Researchers measured UN and found that its density is 14.402 g/cm³. When Fe2SiO4 (Pnma, fayalite, specific gravity) is measured, the density is 4.4 g/cm³. When AgI (iodargyrite) is measured, the density is 5.69 g/cm³. When MnO2 (P42/mnm, pyrolusite, rutile type, 298 K) is measured, the density is 5.234 g/cm³. Researchers measured Ni0.8Fe0.2 (film, 29.3 nm film on glass) and found that its density is 8.49 g/cm³. Researchers measured Be (listed as specific gravity) and found that its density is 1.848 g/cm³. Researchers measured Mg2SiO4 (wadsleyite) and found that its density is 3.47 g/cm³. When Nd2PbSe4 (α, cubic, experimental) is measured, the density is 7.62 g/cm³.